Experimental results

Q: What linear thermal expansion coefficient has been measured for LiIO3 (along a)?
A: 28 10⁻⁶/K.

Task: give the experimental result for TiB2 (along c).
Answer: linear thermal expansion coefficient 9.2 10⁻⁶/K

Q: What linear thermal expansion coefficient has been measured for Zn (163 K)?
A: 24.6 10⁻⁶/K.

Q: What linear thermal expansion coefficient has been measured for LiNbO3 (R3c, congruent composition, along c, 300 K)?
A: 4.1 10⁻⁶/K.

Q: What linear thermal expansion coefficient has been measured for GaAs (smoothed curve through literature data, 100 K)?
A: 2.1 10⁻⁶/K.

Q: What linear thermal expansion coefficient has been measured for Fe (electrolytic iron, 298 K)?
A: 11.7 10⁻⁶/K.

Task: give the experimental result for SiO2 (crystalline SiO2, along c, 293 K).
Answer: linear thermal expansion coefficient 7.4 10⁻⁶/K

Q: What linear thermal expansion coefficient has been measured for Pt0.9Ir0.1 (273.15 to 973.15 K)?
A: 9.76 10⁻⁶/K.

Q: What linear thermal expansion coefficient has been measured for Cu (high purity, 293 to 373 K)?
A: 16.9 10⁻⁶/K.

Q: What linear thermal expansion coefficient has been measured for Al2O3 (polycrystal, spun fibre)?
A: 8.3 10⁻⁶/K.

Q: What linear thermal expansion coefficient has been measured for CeO2 (Fm-3m, powder, fluorite, 298 to 1473 K)?
A: 12.06 10⁻⁶/K.

Task: give the experimental result for Mg (293 to 373 K).
Answer: linear thermal expansion coefficient 25.2 10⁻⁶/K